Laboratory data

Task: give the experimental result for WC0.52 (W2C, hcp).
Answer: unit cell a = 2.992 Å, c = 4.722 Å

Q: What unit cell has been measured for SiO2 (α-tridymite (monoclinic))?
A: a = 10.04 Å, b = 17.28 Å, c = 8.2 Å.

Q: What unit cell has been measured for Ni50.1Mn28.5Ga21.4 (polycrystal, 5M martensite, melt-spun fibre, ordering heat-treated, 298 K)?
A: a = 4.22 Å, b = 5.57 Å, c = 20.96 Å.

Task: give the experimental result for La0.33NbO3 (orthorhombically distorted perovskite).
Answer: unit cell a = 3.909 Å, b = 3.917 Å, c = 7.91 Å

Task: give the experimental result for Sr2Bi2O5 (orthorhombic).
Answer: unit cell a = 14.261 Å, b = 6.16 Å, c = 7.642 Å

Task: give the experimental result for Tm2Co7B3 (P6/mmm, 298 K).
Answer: unit cell a = 5.016 Å

Q: What unit cell has been measured for H2O (ice, 273 K)?
A: a = 4.523 Å, c = 7.367 Å.

Task: give the experimental result for TmBa2Cu3O7 (ceramic, orthorhombic YBa2Cu3O7 type).
Answer: unit cell a = 3.82 Å, b = 3.88 Å, c = 11.61 Å

Q: What unit cell has been measured for In2AsSe (cubic)?
A: a = 5.914 Å.

Task: give the experimental result for LiIn (Fd-3m, NaTl type, 300 K).
Answer: unit cell a = 6.792 Å

Q: What unit cell has been measured for RbH2PO4 (I-42d, paraelectric tetragonal, 298 K)?
A: a = 7.607 Å, c = 7.299 Å.

Task: give the experimental result for SnO (P4/nmm, tetragonal PbO (B10) type).
Answer: unit cell a = 3.804 Å, c = 4.826 Å

Q: What unit cell has been measured for Fe (Fm-3m, γ, fcc, high-temperature phase, stable above about 910 °C)?
A: a = 3.64 Å.

Q: What unit cell has been measured for Cu2CdSiSe4 (α, orthorhombic)?
A: b = 6.824 Å.

Q: What unit cell has been measured for Na2CaMg(PO4)2 (brianite)?
A: a = 9.12 Å, b = 5.198 Å, c = 13.37 Å.

Task: give the experimental result for AgLi (β, cP2).
Answer: unit cell a = 3.17 Å

Q: What unit cell has been measured for BaBeF4 (α, barium sulphate type, prepared under anhydrous conditions)?
A: a = 8.87 Å, b = 5.3 Å, c = 7.02 Å.

Q: What unit cell has been measured for La0.7Ca0.2MnO3 (orthorhombic perovskite, 298 K)?
A: a = 5.466 Å, b = 5.481 Å, c = 7.726 Å.

Q: What unit cell has been measured for Ce5Sn3Ag (P63/mcm, Hf5Sn3Cu type)?
A: a = 9.6 Å, c = 6.73 Å.

Q: What unit cell has been measured for NbH2 (fcc)?
A: a = 4.566 Å.

Q: What unit cell has been measured for TiB2 (P6/mmm, C32)?
A: c = 3.221 Å.

Task: give the experimental result for Cu0.5Ni0.5Fe2O4 (Fd-3m, ceramic, spinel).
Answer: unit cell a = 8.37 Å

Q: What unit cell has been measured for CsPbPS4 (orthorhombic)?
A: a = 18.185 Å, b = 6.809 Å, c = 6.352 Å.

Q: What unit cell has been measured for SiO2 (hexagonal, 300 K)?
A: a = 4.913 Å, c = 5.405 Å.

Q: What unit cell has been measured for TiN (powder, face-centred cubic)?
A: a = 4.245 Å.

Q: What unit cell has been measured for Nb2N (β, hexagonal, L'3 type)?
A: a = 3.058 Å, c = 4.961 Å.

Task: give the experimental result for PbFeBO4 (sillimanite group).
Answer: unit cell a = 8.334 Å, b = 7.009 Å, c = 5.941 Å

Q: What unit cell has been measured for KSO3(NHOH)?
A: a = 7.06 Å, b = 12.02 Å, c = 5.58 Å.

Q: What unit cell has been measured for Hf2Cs(PO4)3 (R-3c, rhombohedral)?
A: a = 8.54 Å, c = 24.81 Å.

Q: What unit cell has been measured for BaNH (Fm-3m, NaCl type)?
A: a = 5.84 Å.

Q: What unit cell has been measured for SiC (alpha, 300 K)?
A: a = 3.08 Å.

Task: give the experimental result for V39Fe8Ti30.5Cr22.5 (Im-3m, bcc).
Answer: unit cell a = 3.047 Å